Values from experiment

Experiment gives (NH4)2BeF4 (260 K) an elastic constant C44 of 8.84 GPa.

Experiment gives CaMoO4 (powellite, 298 K) an elastic constant C44 of 36.8 GPa.

Experiment gives CsI (Pm-3m, CsCl type, adiabatic, 298 K) an elastic constant C44 of 6.29 GPa.

Experiment gives KNbO3 (Pm-3m, cubic perovskite) an elastic constant C44 of 90 GPa.

Experiments find that Li (Im-3m, A2, adiabatic, 298 K) has an elastic constant C44 of 8.8 GPa.

Experiment gives C (cubic) an elastic constant C44 of 577 GPa.

Experiments find that Pd has an elastic constant C44 of 71 GPa.

Experiments find that Na1.87Mg1.18Si4.94O12 (majorite garnet, 298 K) has an elastic constant C44 of 114 GPa.